In the laboratory, Zn (average of SRM 767 devices, T76 scale) shows a superconducting temperature of 0.8511 K.
In the laboratory, Bi2Sr2CaCu2O8 (ceramic, Bi-2212, onset, over-doped, sintered in air) shows a superconducting temperature of 67 K.
According to lab measurements, Sc3Ir4Ge13 (Pr3Rh4Sn13 type, cP40) has a superconducting temperature of 1.4 K.
According to lab measurements, RuSr2Gd1.4Ce0.6Cu2O10 (ceramic, Ru-1222, zero resistance; oxygen deficient, 10-delta) has a superconducting temperature of 40 K.
According to lab measurements, Li2Pd3B (P4332, filled β-Mn type) has a superconducting temperature of 7.6 K.
In the laboratory, ZrV2 (Laves phase, annealed at 1200 C and quenched) shows a superconducting temperature of 9.64 K.
In the laboratory, Cr0.7Ir0.3 (hexagonal close-packed) shows a superconducting temperature of 0.76 K.
In the laboratory, Ru shows a superconducting temperature of 0.51 K.